According to lab measurements, Bi4Ge3O12 (at 1064 nm, d14) has a second-harmonic coefficient of 1.3 pm/V.

According to lab measurements, GaP (at 1058 nm, cubic, class -43m, d14) has a second-harmonic coefficient of 72 pm/V.

According to lab measurements, LiTaO3 (at 1064 nm, d31) has a second-harmonic coefficient of -1 pm/V.

According to lab measurements, K3Li2Nb5O15 (at 1064.2 nm, tetragonal, d15) has a second-harmonic coefficient of 6.2 pm/V.